Experimental results

[experimental] CrB2 (300 to 1300 K): linear thermal expansion coefficient = 10.5 10⁻⁶/K